In4Se3 is a semiconductor. Its band gap is approximately 0.65 eV. $E_g$(ZnIn2S4 (hexagonal)) = 2.29 eV.